Values from experiment

formula, source, melting point [K]
Fe (rounded value), lab-measured, 1800
NaCd2, lab-measured, 655
"Al2Te3 (P63mc, hexagonal)", lab-measured, 1168
Tc, lab-measured, 2445